Reported measurements

| composition | refractive index, measured |
|---|---|
| Fe2O3 (Fd-3m, at 589 nm, maghemite (defect spinel)) | 2.6 |
| Pb2OSO4 (at 589 nm, middle principal value) | 2 |